Consider hafnium nitride chloride, which has a bandgap of 3.5 eV.

HfRe2 is metallic, so its bandgap is 0 eV.